Values from experiment

Experiment gives Ge (film, epitaxial film 5 um thick, 300 K) an electron mobility of 800 cm²/(V s). Experiment gives GaAs (n-type, Si-contaminated, not high purity, 300 K) an electron mobility of 3920 cm²/(V s).